Values from experiment

composition	effective paramagnetic moment (experimental) [μB]
GdAu (Pm-3m, CsCl type, for Gd)	7.9
RbNiCl3 (polycrystal, for Ni)	3.3